Lu3Al5O12 (garnet, tetrahedral Al site, for Al-O) | experimental | bond length 1.8 Å
SbCl5(SeOCl2) (donor-acceptor bond in molecular adduct, for Sb-O) | experimental | bond length 2.1 Å
La1.4Sr1.6Mn2O7 (polycrystal, in-plane Mn-O(3), for Mn-O, 298 K) | experimental | bond length 1.9 Å
Al2SiO5 (sillimanite, mean of four bonds, tetrahedral site Al2, for Al-O) | experimental | bond length 1.8 Å
MgSiO3 (enstatite, mean of six, M1 site, for Mg-O) | experimental | bond length 2.1 Å
Tl2Ba2CuO6 (I4/mmm, tetragonal Tl-2201, for Cu-O, 298 K) | experimental | bond length 1.9 Å
Mg (hexagonal, to closest atom out of basal plane, for Mg-Mg) | experimental | bond length 3.2 Å
MgCe (Pm-3m, CsCl type, for Mg-Ce) | experimental | bond length 3.4 Å